Mo (drawn wire) by measurement -> density 10.3 g/cm³